{"formula": "Na2Ni2Cr(PO4)3 (β, alluaudite type)", "source": "measured", "unit cell": "a = 11.729 Å, b = 12.433 Å, c = 6.431 Å"}
{"formula": "InSe (rhombohedral)", "source": "measured", "unit cell": "a = 4.015 Å"}
{"formula": "In16Sn4S32 (cubic, high-temperature form, black form, sulfur vacancies)", "source": "measured", "unit cell": "a = 10.719 Å"}
{"formula": "Cd3As2 (tetragonal)", "source": "measured", "unit cell": "a = 8.945 Å, c = 12.65 Å"}
{"formula": "MgSiO3 (perovskite, Pbnm setting)", "source": "measured", "unit cell": "a = 4.775 Å, b = 4.929 Å, c = 6.897 Å"}
{"formula": "Cu2.12Zn0.82Sn1.06S4 (tetragonal)", "source": "measured", "unit cell": "a = 5.429 Å, c = 10.839 Å"}
{"formula": "Ti5Si3 (P63/mcm, hexagonal, reaction product grain in brazed joint, slight oxygen content)", "source": "measured", "unit cell": "a = 7.42 Å, c = 5.15 Å"}
{"formula": "K2CeLaTi4O12 (perovskite, cubic or pseudocubic cell)", "source": "measured", "unit cell": "a = 3.9 Å"}
{"formula": "Ti2GaGe3 (ZrSi2 type)", "source": "measured", "unit cell": "a = 3.69 Å, b = 14.09 Å, c = 3.67 Å"}
{"formula": "Pb2Cl2CO3 (phosgenite type)", "source": "measured", "unit cell": "a = 8.15 Å, c = 8.85 Å"}
{"formula": "Ba2CoOsO6 (P63/mmc, hexagonal BaTiO3 type)", "source": "measured", "unit cell": "a = 5.74 Å, c = 14.1 Å"}
{"formula": "Pb10(PO4)6Cl2 (P63/m, apatite)", "source": "measured", "unit cell": "c = 7.325 Å"}
{"formula": "LaOF (α (cubic), 298 K)", "source": "measured", "unit cell": "a = 5.756 Å"}
{"formula": "P2O5 (S-P2O5 (layer lattice), Pnam setting)", "source": "measured", "unit cell": "a = 9.23 Å, b = 7.18 Å, c = 4.94 Å"}
{"formula": "EuGa2P2 (monoclinic, 100 K)", "source": "measured", "unit cell": "a = 9.282 Å, b = 3.897 Å, c = 12.078 Å"}
{"formula": "LiAlSi2O6 (powder, α-spodumene)", "source": "measured", "unit cell": "a = 9.422 Å, b = 8.379 Å, c = 5.174 Å"}
{"formula": "GdNiIn (P-62m, Fe2P type)", "source": "measured", "unit cell": "a = 7.467 Å, c = 3.845 Å"}
{"formula": "Cu2O(SO4) (dolerophanite, monoclinic)", "source": "measured", "unit cell": "a = 8.334 Å, b = 6.312 Å, c = 7.628 Å"}
{"formula": "Mn5(OH)4(PO4)2 (gatehouseite)", "source": "measured", "unit cell": "a = 9.097 Å, b = 5.693 Å, c = 18.002 Å"}
{"formula": "HgPt3O6 (powder, preliminary hexagonal subcell; true cell is larger, orthorhombic)", "source": "measured", "unit cell": "a = 7.25 Å, c = 5.16 Å"}
{"formula": "Mg2Zn3 (precipitate in Mg-Zn alloy)", "source": "measured", "unit cell": "a = 17.24 Å, b = 14.45 Å, c = 5.2 Å"}
{"formula": "ScSi (orthorhombic, 298 K)", "source": "measured", "unit cell": "a = 3.988 Å, b = 9.882 Å, c = 3.659 Å"}
{"formula": "Fe3Sn2 (monoclinic)", "source": "measured", "unit cell": "a = 13.53 Å, b = 5.34 Å, c = 9.2 Å"}
{"formula": "Th0.6Y0.8(WO4)2.4 (α-Th(WO4)2 type, hexagonal, solid solution limit, 40 mol% Y2(WO4)3)", "source": "measured", "unit cell": "a = 17.43 Å, c = 6.293 Å"}
{"formula": "Ga3Sc (Pm-3m, AuCu3 type)", "source": "measured", "unit cell": "a = 4.095 Å"}
{"formula": "KMgCl3(H2O)6 (carnallite)", "source": "measured", "unit cell": "a = 16.154 Å, b = 22.508 Å, c = 9.575 Å"}
{"formula": "TmCu2In (Fm-3m, MnCu2Al type)", "source": "measured", "unit cell": "a = 6.539 Å"}
{"formula": "SnS0.4Se1.6 (P-3m1, CdI2 type (C6))", "source": "measured", "unit cell": "a = 3.77 Å, c = 6.105 Å"}
{"formula": "Ta0.40W0.60 (Im-3m, A2 (bcc))", "source": "measured", "unit cell": "a = 3.212 Å"}
{"formula": "YFeO3 (orthorhombic Pbnm)", "source": "measured", "unit cell": "a = 5.278 Å, b = 5.584 Å, c = 7.603 Å"}
{"formula": "K6C60 (Im-3, bcc)", "source": "measured", "unit cell": "a = 11.38 Å"}
{"formula": "Sm3S4 (I-43d, Th3P4 type, stoichiometric samples, approximate value)", "source": "measured", "unit cell": "a = 8.516 Å"}